Experimental results

compound	unit cell (experimental)
Au4Ti (tI10)	a = 6.485 Å, c = 4.002 Å